FeNb3Se10 (P21/m, shortest Se-Se pair, trigonal prismatic chain, for Se-Se) was studied experimentally, and its bond length equals 2.3 Å.

As measured, N3P3Br6 (Pnma, P(2)-Br(4), for P-Br) is found to have a bond length of 2.2 Å.

KAlSi3O8 (C2/m, sanidine, mean of disordered T2 site, for (Si,Al)-O) was studied experimentally, and its bond length equals 1.6 Å.

As measured, Cd (for Cd-Cd) is found to have a bond length of 3 Å.